Values from experiment

[measured] Mg (298 K): thermal conductivity = 156.1 W/(m K)
[measured] Ti0.26667Zr0.26667Hf0.26667V0.1Ta0.1CoSb (polycrystal, half-Heusler, lattice part, 923 K): thermal conductivity = 3 W/(m K)
[measured] Sn (373 K): thermal conductivity = 63.2 W/(m K)
[measured] Si: thermal conductivity = 145 W/(m K)
[measured] Dy2Zr2O7 (Fm-3m, ceramic, fluorite, corrected for 2-5% porosity, 473 K): thermal conductivity = 1.45 W/(m K)
[measured] TiN (ceramic): thermal conductivity = 19.26 W/(m K)
[measured] Ni (99.94% pure, 473.15 K): thermal conductivity = 73.269 W/(m K)
[measured] HfO2 (ceramic, 300 K): thermal conductivity = 1.5 W/(m K)